compound	linear thermal expansion coefficient (measured) [10⁻⁶/K]
Ni3Al (300 K)	12.5
KNaCaTh(Si8O20) (tetragonal, along c, 873 K)	9.8